Measured properties

## KMgCl3(H2O)6 (at 589 nm, carnallite, single listed index)
Experimental results
refractive index: 1.48

## Fe4(SO4)6(H2O)15 (at 589 nm, kornelite, single value)
Experimental results
refractive index: 1.581

## Na2HPO4(H2O)7 (at 589 nm, monoclinic, single index listed)
Experimental results
refractive index: 1.4424

## ZrO2 (amorphous, film, deposited at room temperature, approximate)
Experimental results
refractive index: 1.67

## InPS4 (at 643.8 nm, along c)
Experimental results
refractive index: 2.4159

## KFe7(OH)7(PO4)5(H2O)8 (at 589 nm, least principal value)
Experimental results
refractive index: 1.78

## CaH4(PO4)2 (at 589 nm, middle principal value)
Experimental results
refractive index: 1.572

## Al2O3 (trigonal, average index)
Experimental results
refractive index: 1.76